Reported measurements

compound, source, superconducting temperature [K]
YBa2Cu3O7 (transition midpoint), measured, 93
Nb4NiSi, measured, 7.7